Zn3(PO4)2(H2O)4 (hopeite) | measured | unit cell a = 10.66 Å, b = 18.36 Å, c = 5.04 Å
CeNiGe2 (CeNiSi2 type) | measured | unit cell a = 4.24 Å, b = 16.75 Å, c = 4.2 Å
Na0.7TaS2 (powder, δ) | measured | unit cell a = 3.34 Å
Mg2VO4 (Fd-3m, spinel, quenched from 850 C) | measured | unit cell a = 8.39 Å
TmTe (Fm-3m) | measured | unit cell a = 6.35 Å
CeP2O7 (powder, cubic) | measured | unit cell a = 8.61 Å
CdGa2S4 (I-4) | measured | unit cell a = 5.53 Å
BiFeO3 (film, pseudocubic, out-of-plane, epitaxial on SrTiO3(001)) | measured | unit cell c = 4.04 Å
LiV3O8 | measured | unit cell a = 6.68 Å, b = 3.6 Å, c = 12.03 Å
NdNi3.55Co0.75Mn0.4Al0.3 | measured | unit cell a = 5 Å, c = 4.02 Å
Co0.93Fe0.07Si | measured | unit cell a = 4.44 Å
Nd6CoGe2S14 (hexagonal) | measured | unit cell c = 5.77 Å
MgAl2O4 (orthorhombic) | measured | unit cell a = 8.51 Å, c = 9.41 Å
CeCu2Sn2 (P4/nmm, CaBe2Ge2 type) | measured | unit cell a = 4.46 Å, c = 10.47 Å
PmF3 (hexagonal) | measured | unit cell a = 6.97 Å
Rb2KFeF6 (Fm-3m, cubic elpasolite) | measured | unit cell a = 8.87 Å
Fe(UO2)2(PO4)2(H2O)8 (bassetite) | measured | unit cell a = 7.01 Å, b = 17.07 Å, c = 6.98 Å
Cu2Pb2(Te4O11)(NO3)2 (monoclinic) | measured | unit cell a = 29.96 Å, b = 5.42 Å, c = 24.22 Å
YI3 (R-3, BiI3 type) | measured | unit cell a = 7.5 Å, c = 20.88 Å
CaTi0.87Al0.09Fe0.02SiO5 (titanite, natural, undamaged, 298 K) | measured | unit cell a = 7.07 Å, b = 8.69 Å, c = 6.55 Å
Sr(Cr0.67Re0.33)O3 (Fm-3m, (NH4)3FeF6 structure, ordered perovskite) | measured | unit cell a = 8.01 Å
TiAl3 (tetragonal) | measured | unit cell a = 3.85 Å, c = 8.6 Å
Zn2Ge3O8 (cubic mixed spinel) | measured | unit cell a = 8.21 Å
ZnInTe2 (tetragonal (β)) | measured | unit cell a = 12.18 Å, c = 6.09 Å
Al2O3 (ι, orthorhombic) | measured | unit cell b = 7.67 Å
Ho2S3 (monoclinic) | measured | unit cell a = 17.5 Å, b = 4 Å, c = 10.15 Å
Cl (oC8, 113 K) | measured | unit cell a = 6.24 Å, b = 4.48 Å, c = 8.26 Å
H2O (P63/mmc, ice Ih, 123 K) | measured | unit cell a = 4.5 Å, c = 7.33 Å
Cu2MnSn (cF16) | measured | unit cell a = 6.17 Å
Nb0.79Si0.21 (Pm-3n, film, A15, metastable, electron-beam evaporated) | measured | unit cell a = 5.17 Å
FeSe0.88 (P4/nmm, powder, tetragonal) | measured | unit cell a = 3.77 Å, c = 5.53 Å
TlPbI3 | measured | unit cell a = 4.62 Å, b = 14.88 Å, c = 11.86 Å